Task: give the experimental result for Kr (Fm-3m, fcc, triple point).
Answer: melting point 115.76 K

Task: give the experimental result for Mg2Al4Si5O18 (cordierite).
Answer: melting point 1740 K

Task: give the experimental result for KF.
Answer: melting point 1124 K

Q: What melting point has been measured for Sb2Se3?
A: 888 K.

Q: What melting point has been measured for Al3Fe?
A: 1425 K.

Task: give the experimental result for GaP.
Answer: melting point 1750 K

Task: give the experimental result for Y2O3 (approximate).
Answer: melting point 2700 K

Task: give the experimental result for ThO2 (Fm-3m, fluorite).
Answer: melting point 3570 K

Task: give the experimental result for La.
Answer: melting point 1194 K

Task: give the experimental result for TeBr4.
Answer: melting point 661.15 K

Q: What melting point has been measured for LiH?
A: 955 K.

Task: give the experimental result for Cu2GeS3 (high-temperature).
Answer: melting point 1210 K

Q: What melting point has been measured for HCl (Fm-3m, cubic Fm3m)?
A: 159 K.

Task: give the experimental result for CS2.
Answer: melting point 161.2 K

Q: What melting point has been measured for Bi2O3?
A: 1080 K.

Task: give the experimental result for LiBr.
Answer: melting point 823 K